ZrSe₂
Band gap: 1.2 eV

NiZr
Band gap: 0 eV

ZrO₂
Band gap: 5.8 eV

ZrGe
Band gap: 0 eV